[experimental] Si (just below the band gap energy, 298 K): refractive index = 3.55
[experimental] C (Fd-3m, diamond, in the infrared): refractive index = 2.4
[experimental] Al3(OH)3(PO4)2(H2O)5 (Pnma, at 589 nm, wavellite, natural, Trenice, least principal value): refractive index = 1.52
[experimental] KH2PO4 (at 589 nm, along c): refractive index = 1.467
[experimental] Al(OH)3 (at 589 nm, gibbsite): refractive index = 1.59
[experimental] KFe(SO4)2(H2O) (at 589 nm, krausite, single value): refractive index = 1.65
[experimental] CaHAsO4(H2O) (Pbcn, at 589 nm, haidingerite, greatest principal value): refractive index = 1.638
[experimental] LiIO3 (at 454.5 nm, along c, 298 K): refractive index = 1.7638
[experimental] Ge (at 206.6 nm): refractive index = 1.023
[experimental] Mg2P2O7 (at 589 nm, monoclinic): refractive index = 1.604
[experimental] CdSe (300 K): refractive index = 2.5
[experimental] SiO (amorphous, film, at 10000 nm): refractive index = 2